Reported measurements

compound	refractive index (experimental)
SiO2 (amorphous, at 546 nm, silica glass)	1.5
NaAlSi3O8 (at 589 nm, albite, middle principal value, 298 K)	1.5
N2 (at 488 nm, solid, 60 K)	1.2
Na2Zn(SO4)2(H2O)4 (at 589 nm, least principal value)	1.5
Mg0.3Fe0.7SiO3 (at 589 nm, clinopyroxene (clinoenstatite-clinoferrosilite series), least principal value)	1.7
RbH2PO4 (at 694 nm, along c, 293 K)	1.5
Na2Si2O5 (at 589 nm, orthorhombic, least principal value)	1.5
KI (grown from aqueous solution at 1 g, 298 K)	1.7
LiNbO3 (amorphous, film, at 632.8 nm, laser-deposited in 0.06 mbar oxygen, 298 K)	2.2
Na6Ca2Al6Si6O24(SO4)2 (at 589 nm, hauyne, approximate)	1.5
PbO2 (at 671 nm, plattnerite, in the basal plane)	2.3
Fe0.95O (Fm-3m, at 589 nm, halite)	2.3
Al2(PO4)(OH)F2(H2O)7 (Fddd, at 589 nm, fluellite, greatest principal value)	1.5
CaAl12O19 (at 589 nm, along c)	1.8
Ge (at 10600 nm)	4
Au (at 750 nm, bulk metal)	0.16
TiO2 (Pbca, at 691 nm, brookite, greatest principal value, 298 K)	2.6
RbTiOPO4 (at 1064 nm, middle principal value, 293 K)	1.8
U(UO2)3(PO4)2(OH)6(H2O)4 (Pmn21, at 589 nm, vanmeersscheite, greatest principal value)	1.7
AlN (at 589 nm, hexagonal, least principal value)	2.1
CaSO4(H2O)2 (gypsum)	1.5
ZrO2 (at 633 nm)	2.1
ZnS (powder, average over orientations)	2.4
AsS (at 600 nm, realgar, greatest principal value, 298 K)	2.7
NH4I (extrapolated to infinite wavelength)	1.6
K2Cr2O7 (at 589 nm, lopezite, greatest principal value)	1.8
B2O3 (amorphous, at 589 nm, glass, 0.01 mol% Na2O)	1.5
TiO2 (I41/amd, anatase, in air)	2.5
SiO2 (at 589 nm, tridymite, greatest principal value)	1.5
Zn3(PO4)2(H2O)4 (at 589 nm, parahopeite, middle principal value)	1.6
Al2O3 (R-3c, at 589 nm, corundum, natural ruby, Hainan, along c)	1.8
Ca2Al2SiO7 (P-421m, at 589 nm, gehlenite, along c)	1.7